composition	melting point (measured) [K]
Np	913.15
HfBr4 (triple point, sublimes at 1 atm)	697